Experimental results

formula, source, Poisson's ratio
"Al2O3 (ceramic, 99.8% purity, 3.92 g/cm3, grain size 6 um)", experimental, 0.22
"HfC (Fm-3m, rock salt)", experimental, 0.17
"BN (F-43m, cubic (c-BN))", experimental, 0.09
MgCaSrYbZn (amorphous), experimental, 0.28
"CaO (isotropic average from elastic moduli, 300 K)", experimental, 0.21
"BaSnO3 (ceramic, cubic, about 95% dense, derived from measured E and G, 298 K)", experimental, 0.22
"C (Fd-3m, polycrystal, diamond, CVD diamond, random crystallites)", experimental, 0.075
Ti (300 K), experimental, 0.32
"SiO2 (amorphous, fused silica, electrically fused quartz, Type I)", experimental, 0.17
"Ce (γ, fcc, 298 K)", experimental, 0.25
CaMoO4, experimental, 0.29
"Co (P63/mmc, polycrystal, hcp)", experimental, 0.31